Values from experiment

Rh2S3 by measurement -> cohesive energy 4.61 eV per atom
Tb (P63/mmc, hcp) by measurement -> cohesive energy 4.05 eV per atom